Measured properties

Cs2LiEuBr6 (Fm-3m, elpasolite (cubic K2NaAlF6 type)) | experimental | unit cell a = 11.11 Å
Pt3U (P63/mmc, D0_19) | experimental | unit cell a = 5.75 Å, c = 4.89 Å
Nd2O2S (P-3m1, La2O3 type) | experimental | unit cell a = 3.95 Å, c = 6.79 Å
Nb4AlC3 (P63/mmc) | experimental | unit cell a = 3.13 Å, c = 24.12 Å
CdPt3 (Pm-3m, α', ordered Cu3Au type) | experimental | unit cell a = 3.98 Å
CaMn(CO3)2 (dolomite type, synthetic, cation distribution considered disordered) | experimental | unit cell a = 4.88 Å, c = 16.37 Å
CuS (P63/mmc, covellite) | experimental | unit cell a = 3.8 Å, c = 16.38 Å
PdS2 (orthorhombic) | experimental | unit cell a = 5.46 Å, b = 5.54 Å, c = 7.53 Å